Measured properties

Q: What unit cell has been measured for HfMo2O8 (P-31c, powder, trigonal (α))?
A: a = 10.109 Å, c = 11.751 Å.

Q: What unit cell has been measured for PuIr2 (Fd-3m, cubic Laves phase (MgCu2 type))?
A: a = 7.531 Å.

Q: What unit cell has been measured for Pb2.22Cu0.19Sb1.17Bi0.62S5 (jaskolskiite)?
A: a = 11.331 Å, b = 19.871 Å, c = 4.1 Å.

Q: What unit cell has been measured for NdCs(PO3)4 (type VI)?
A: a = 7.123 Å, b = 9.152 Å, c = 8.782 Å.

Q: What unit cell has been measured for Zn2Al(OH)6Sb(OH)6 (P-3, zincalstibite)?
A: a = 5.321 Å, c = 9.786 Å.

Q: What unit cell has been measured for NaAlSi2O6 (jadeite, 298 K)?
A: a = 9.499 Å, b = 8.608 Å, c = 5.241 Å.

Task: give the experimental result for Ca4Al2CO9(H2O)11 (AFm, triclinic).
Answer: unit cell a = 5.781 Å, b = 5.744 Å, c = 7.855 Å

Q: What unit cell has been measured for ZnS?
A: a = 5.4 Å.